Measured properties

compound & method & optical gap [eV] \\
\hline
La0.03Co0.03Na0.97Nb0.97O3 (Pbcm, powder, orthorhombic Pbcm, direct, nominal composition, UV-visible absorption) & experiment & 2.7 \\
Zn0.99Ga0.01O (film, onset of imaginary permittivity, 1 at.% Ga-doped ZnO target, degenerate n-type, spectroscopic ellipsometry) & experiment & 3.53 \\
WO3 (optical absorption, 300 K) & experiment & 2.6 \\
YHO (film, fcc, direct allowed transitions, approximate value) & experiment & 3.6 \\
Si0.90H0.10 (amorphous, film, hydrogenated a-Si, as-deposited, before implantation, optical absorption) & experiment & 1.62 \\
AgIn5S8 (Fd-3m, spinel, direct transition, 300 K) & experiment & 1.7 \\
CuInSe2 (film, approximate absorption edge, spray-deposited film) & experiment & 0.95 \\
BiCuSe0.90Te0.10O (polycrystal, optical absorption, 298 K) & experiment & 0.72 \\
SnO2 (P42/mnm, rutile, direct transition fit, E perpendicular to c, optical absorption, in the basal plane) & experiment & 3.57 \\
GaAs (optical absorption edge, 298 K) & experiment & 1.35 \\
TiO2 (P42/mnm, ceramic, rutile, oxygen-deficient, contains Ti3+, Tauc plot) & experiment & 2.92 \\
Fe2O3 (film, direct Tauc plot, spray-pyrolysed film, optical absorption) & experiment & 2.16 \\
NdVO4 (I41/amd, zircon, Urbach-tail fit of absorption edge, optical absorption, 298 K) & experiment & 3.72 \\
AgGaGe4Se10 (100 K) & experiment & 2.4 \\
TiO2 (I41/amd, film, anatase, as-grown by MOCVD on glass) & experiment & 3.5 \\
AlAs (near-intrinsic, 300 K) & experiment & 2.2 \\
Ga2O3 (β, direct absorption edge, E parallel to c, Mg-doped (010) substrate, polarized transmittance, along c, 298 K) & experiment & 4.48 \\
ZnTe (film, sputtered, substrate at room temperature) & experiment & 2.32 \\
GaSb (direct, 300 K) & experiment & 0.7 \\
ZnCr2Se4 (Fd-3m, spinel, absorption edge) & experiment & 1.28 \\
Ge0.97Si0.03 (film, hydrogenated film, plasma-deposited at 300 C, approximate value) & experiment & 1.1 \\
Na0.46Bi0.46Ba0.08TiO3 (ceramic, UV-visible) & experiment & 3.11 \\
Cu2O (powder, octahedral particles, p-type, optical absorption) & experiment & 1.93 \\
SiC (R3m, 21R, indirect exciton gap, i.e. gap minus exciton binding energy, 4.2 K) & experiment & 2.86 \\